| composition | zone-centre LO phonon [cm⁻¹], measured |
|---|---|
| InSb (p-type, 298 K) | 191 |
| ZnO (A1) | 574 |
| LiH | 1120 |
| AlAs (cubic, 298 K) | 403.7 |